Researchers measured Ca3(PO4)2 (whitlockite) and found that its density is 3.12 g/cm³.

Researchers measured Ge2Bi2Te5 (trigonal, calculated from lattice parameters, 293 K) and found that its density is 7.17 g/cm³.

Researchers measured Na (298 K) and found that its density is 0.9674 g/cm³.

Researchers measured NH4Cl (α, CsCl type) and found that its density is 1.53 g/cm³.

When Ca2Mg5Si8O22(OH)2 (tremolite, specific gravity of natural mineral) is measured, the density is 3 g/cm³.

When ZrBe13 (cubic, theoretical density) is measured, the density is 2.72 g/cm³.

When Nb2InC is measured, the density is 8.3 g/cm³.

When BeF2 (amorphous, glass) is measured, the density is 1.982 g/cm³.

Researchers measured LiAlSi2O6 (P43212, β-spodumene, from X-ray cell) and found that its density is 2.374 g/cm³.

When Fe2O3 (α) is measured, the density is 5.26 g/cm³.

When Ag2MoO4 (Fd-3m, spinel (H1_1)) is measured, the density is 6.179 g/cm³.

When CeCO3F (bastnaesite) is measured, the density is 4.948 g/cm³.

Researchers measured Cd(CN)2 and found that its density is 2.23 g/cm³.

Researchers measured Sn21Cl16(OH)14O6 (R32) and found that its density is 4.42 g/cm³.

Researchers measured BeI2 (298 K) and found that its density is 4.32 g/cm³.

When BAs (zincblende, 300 K) is measured, the density is 5.22 g/cm³.

Researchers measured KMnBr3 (Pnma, powder, NH4CdCl3 type) and found that its density is 3.87 g/cm³.

Researchers measured GdN (cubic) and found that its density is 9.14 g/cm³.

When Fe2(SO4)3 (291 K) is measured, the density is 3.097 g/cm³.

Researchers measured CuFeS1.90 (I-42d, chalcopyrite, 298 K) and found that its density is 4.0878 g/cm³.

Researchers measured BaSi2O5 (amorphous) and found that its density is 3.734 g/cm³.

When Ti0.7V0.3C0.4 (fcc) is measured, the density is 4.546 g/cm³.

Researchers measured TaB (ceramic, listed as bulk density) and found that its density is 14 g/cm³.

Researchers measured OsSb2 (Pnnm, loellingite) and found that its density is 11.45 g/cm³.